- Cu3P (P-3c1, 298.15 K): standard entropy (lab-measured) 119.2 J/(mol K)
- CuO (298 K): standard entropy (lab-measured) 44 J/(mol K)
- NH4Cl (salammoniac, 298 K): standard entropy (lab-measured) 94.6 J/(mol K)
- Ag2S (acanthite, 298.15 K): standard entropy (lab-measured) 142.9 J/(mol K)
- CaCO3 (298 K): standard entropy (lab-measured) 91.7 J/(mol K)
- Na2O (298 K): standard entropy (lab-measured) 72.8 J/(mol K)
- CsF (cubic, 298 K): standard entropy (lab-measured) 93 J/(mol K)
- CuTlSe2 (298 K): standard entropy (lab-measured) 176.1 J/(mol K)
- Ca2SiO4 (298 K): standard entropy (lab-measured) 128 J/(mol K)
- Ba(OH)2 (298 K): standard entropy (lab-measured) 101 J/(mol K)
- Rb2PtCl6 (298 K): standard entropy (lab-measured) 406 J/(mol K)
- RbBO2 (298 K): standard entropy (lab-measured) 94.3 J/(mol K)